Laboratory data

W | measured | melting point 3400 °C
Ac (Fm-3m, fcc) | measured | melting point 1050 °C
CsCdCl3 | measured | melting point 553 °C
Y3Si5 (incongruent) | measured | melting point 1640 °C
GaAs (under 0.9 atm dissociation pressure) | measured | melting point 1240 °C
Al2O3 (R-3c, α (corundum), approximate) | measured | melting point 2050 °C
YBr3 | measured | melting point 904 °C
TaB2 | measured | melting point 3270 °C
MgCl2 | measured | melting point 721 °C
Zn2SiO4 (R-3, willemite) | measured | melting point 1510 °C
Ag2ClNO3 | measured | melting point 160 °C
BaAl2Si2O8 (celsian) | measured | melting point 1760 °C
UO2 | measured | melting point 2880 °C
KIBr2 | measured | melting point 60 °C
La (Im-3m, bcc) | measured | melting point 918 °C
TmBr2 | measured | melting point 619 °C
Ge0.6Sn0.4Te (congruent, minimum of liquidus and solidus) | measured | melting point 700 °C
Ca(NO3)2(H2O)4 (β) | measured | melting point 40 °C
Sn | measured | melting point 231 °C
Sn (white) | measured | melting point 228 °C
CdS | measured | melting point 1480 °C
WC | measured | melting point 2750 °C
Tl2Si2S5 (congruent) | measured | melting point 652 °C
MoB | measured | melting point 2600 °C